Experimental results

formula & method & unit cell \\
\hline
Rb3BAs2 (monoclinic) & experiment & a = 9.772 Å, b = 9.443 Å, c = 9.649 Å \\
FeSb2 (loellingite, 298 K) & experiment & c = 3.197 Å \\
Mn2(OH)B2O4(OH) (sussexite) & experiment & a = 12.77 Å, b = 10.7 Å, c = 3.25 Å \\
CaIrO3 (post-perovskite, 298 K) & experiment & a = 3.146 Å, b = 9.864 Å, c = 7.298 Å \\